Values from experiment

Au (Fm-3m, fcc, 293 K) | experimental | heat capacity 26 J/(mol K)
Co(OH)2 (P-3m1, brucite type) | experimental | heat capacity 97 J/(mol K)
Na2SO4 (299.87 K) | experimental | heat capacity 128 J/(mol K)
Tm (298 K) | experimental | heat capacity 27 J/(mol K)
Cd (hexagonal, 293 K) | experimental | heat capacity 26 J/(mol K)
AlPO4 (berlinite, 298.15 K) | experimental | heat capacity 93 J/(mol K)
Re (hexagonal, 298 K) | experimental | heat capacity 26 J/(mol K)
CrF3 (298 K) | experimental | heat capacity 79 J/(mol K)
KBF4 (298 K) | experimental | heat capacity 112 J/(mol K)
Sn (white tin, 298 K) | experimental | heat capacity 26 J/(mol K)
Pb (mean over range, 273 to 373 K) | experimental | heat capacity 27 J/(mol K)
AgBr (Fm-3m, rock-salt, 298 K) | experimental | heat capacity 55 J/(mol K)
GeTe (R3m, rhombohedral, 300 K) | experimental | heat capacity 51 J/(mol K)
KOH (298 K) | experimental | heat capacity 66 J/(mol K)
BeO (hexagonal) | experimental | heat capacity 25 J/(mol K)
BaCO3 (SOL-A, 298.15 K) | experimental | heat capacity 85 J/(mol K)
TiH2 (298.15 K) | experimental | heat capacity 30 J/(mol K)
V2O3 (298 K) | experimental | heat capacity 103 J/(mol K)
Ti (P63/mmc, cph, mean over 0-100 C, 273 to 373 K) | experimental | heat capacity 25 J/(mol K)
CaSO4(H2O)0.5 (298 K) | experimental | heat capacity 118 J/(mol K)
Al (fcc, 293 K) | experimental | heat capacity 24 J/(mol K)
KF(H2O)4 | experimental | heat capacity 239 J/(mol K)
W | experimental | heat capacity 26 J/(mol K)
VB2 (hexagonal) | experimental | heat capacity 49 J/(mol K)